Measured properties

| composition | unit cell, experimental |
|---|---|
| B (tetragonal) | a = 8.57 Å |